Values from experiment

| formula | second-harmonic coefficient [pm/V], experimental |
|---|---|
| GaAs (F-43m, at 10600 nm, zincblende, d36) | 90.1 |
| BiB3O6 (d14) | 2.3 |
| K2La(NO3)5(H2O)2 (at 1064 nm, orthorhombic, d31) | -1.13 |
| K3Li2Nb5O15 (at 1064 nm, d15) | 5.45 |
| KH2PO4 (at 1060 nm, d36) | 0.435 |
| YCa4O(BO3)3 (at 1064.2 nm, d31) | 0.41 |
| SiO2 (at 1064 nm, quartz, d11) | 0.3 |
| Ba2NaNb5O15 (mm2, d32, fundamental 1064 nm where available) | -13.2 |
| LiTaO3 (at 1064 nm, rhombohedral, d33) | 13.6 |
| Ba2NaNb5O15 (at 1060 nm, d33) | 15 |
| AgGaS2 | 19 |
| ZnGeP2 (at 10600 nm, chalcopyrite, d36) | 68.9 |